Si3N4 (amorphous, film, mask membrane, may be nonstoichiometric) was studied experimentally, and its Young's modulus equals 250 GPa.
As measured, Au (polycrystal, cast, 99.99% pure) is found to have a Young's modulus of 74.4 GPa.
As measured, Be (filament) is found to have a Young's modulus of 315 GPa.
NiTi (from cubic elastic compliance, 1/s11, along [100]) was studied experimentally, and its Young's modulus equals 47.8 GPa.
Si (Fd-3m, diamond, derived from measured elastic compliances, along [111], 298 K) was studied experimentally, and its Young's modulus equals 188 GPa.
Cr2AlC (polycrystal, hot-pressed at 1400 C for 1 h, 298 K) was studied experimentally, and its Young's modulus equals 278 GPa.
As measured, Al23O27N5 (ceramic, spinel-type ALON) is found to have a Young's modulus of 321 GPa.
As measured, MgO (ceramic, typical, dense ceramic) is found to have a Young's modulus of 300 GPa.
As measured, Cr2O3 (film, thermally grown oxide scale on 20-25-Nb steel, polished cross-section, 298 K) is found to have a Young's modulus of 273 GPa.
As measured, Mo2C ((0001) face, cph (L'_3), unannealed, average on plane, accurate to about 10%) is found to have a Young's modulus of 528.58 GPa.
Pt (polycrystal, wire, 0.329 mm2 section, no current, 298 K) was studied experimentally, and its Young's modulus equals 167.89 GPa.
As measured, WC (ceramic, typical technical grade) is found to have a Young's modulus of 704 GPa.
ZrBe13 (1644 K) was studied experimentally, and its Young's modulus equals 128 GPa.
As measured, SrO (polycrystal, cubic, isotropic average from single-crystal data, 293 K) is found to have a Young's modulus of 143 GPa.
SiC (whisker, along whisker axis, approximate) was studied experimentally, and its Young's modulus equals 482 GPa.
As measured, CdSe (film, on GaSb (211)B substrate) is found to have a Young's modulus of 53 GPa.